Measured properties

S (β-monoclinic) was studied experimentally, and its melting point equals 119 °C.